Experimental results

## Fe2O3 (R-3c, hematite (alpha, corundum structure), canted above the Morin transition at 260 K)
Measured results
magnetic order: antiferromagnetic

## LaFeAsO (polycrystal, 2 K)
Measured results
magnetic order: antiferromagnetic

## CrIr3 (Pm-3m, Cu3Au type (L1_2), ordered phase around 25 at.% Cr)
Measured results
magnetic order: ferromagnetic

## CeAl2 (sinusoidally modulated spin density wave)
Measured results
magnetic order: antiferromagnetic

## Er (ferromagnetic spiral, net moment along c)
Measured results
magnetic order: ferromagnetic

## SrFe2As2
Measured results
magnetic order: antiferromagnetic

## MnPd2 (Pnma, powder, orthorhombic, sample with 32 at% Mn)
Measured results
magnetic order: antiferromagnetic

## Yb3Pt4
Measured results
magnetic order: antiferromagnetic

## Sr8Mn2FeN8 (Sr8[MnN3]2[FeN2], isotypic with monoclinic Sr8[FeN3]2[FeN2])
Measured results
magnetic order: antiferromagnetic

## Tm
Measured results
magnetic order: ferrimagnetic

## GdCoO3 (orthorhombic)
Measured results
magnetic order: antiferromagnetic

## MnAu4 (ordered alloy)
Measured results
magnetic order: ferromagnetic

## BaNi2(PO4)2 (collinear, spins within the layers, k = 0)
Measured results
magnetic order: antiferromagnetic

## Mn2P2O7 (polycrystal)
Measured results
magnetic order: antiferromagnetic

## Mn3Ge (hexagonal, non-collinear 120 degree antichiral)
Measured results
magnetic order: antiferromagnetic

## Fe40Ni40B18Si2 (amorphous)
Measured results
magnetic order: ferromagnetic

## DyGa2 (P6/mmm, AlB2 type)
Measured results
magnetic order: antiferromagnetic

## BaFe2Se3 (Pnma, block-type, Fe4 ferromagnetic units)
Measured results
magnetic order: antiferromagnetic

## LaMn2Ge2
Measured results
magnetic order: ferromagnetic

## Ca3Co4O9 (polycrystal)
Measured results
magnetic order: ferrimagnetic

## Pt0.9925Co0.0075 (polycrystal)
Measured results
magnetic order: ferromagnetic

## Fe2.4Co0.6P
Measured results
magnetic order: ferromagnetic

## K2FeCl5(H2O) (orthorhombic)
Measured results
magnetic order: antiferromagnetic

## DyBa2Cu3O6.95 (rare-earth sublattice, oxygen-rich)
Measured results
magnetic order: antiferromagnetic